Experiment gives Ni0.8913Ge0.1087 (fcc solid solution) a unit cell of a = 3.543 Å. Experiments find that (NPBr2)3 has a unit cell of b = 13.36 Å. Experiment gives CaH2 (PbCl2 type) a unit cell of a = 5.948 Å, b = 3.607 Å, c = 6.852 Å. Experiment gives PbMn0.67W0.33O3 (monoclinic perovskite, perovskite subcell) a unit cell of a = 4.098 Å, b = 4.014 Å, c = 4.098 Å. Experiment gives Li2Se (CaF2 type) a unit cell of a = 6.017 Å. Experiments find that U2Mo (γ (tetragonal), small subcell, not full ordered cell) has a unit cell of a = 3.427 Å, c = 3.279 Å. Experiments find that H2Pt(OH)6 has a unit cell of a = 8.459 Å, b = 7.184 Å, c = 7.429 Å. Experiment gives CdSe (P63mc, wurtzite) a unit cell of a = 4.3 Å, c = 7.002 Å.